Experiments find that HgS (at 671 nm, cinnabar, in the basal plane) has a refractive index of 2.814.
Experiments find that RbSi2AlO6(H2O) (at 589 nm, in the basal plane) has a refractive index of 1.481.
Experiment gives KAlSi3O8 (at 589 nm, orthoclase, natural, Or90.5Ab7.1An2.4, least principal value) a refractive index of 1.5188.
Experiment gives PbO (at 589 nm, litharge, least principal value) a refractive index of 2.535.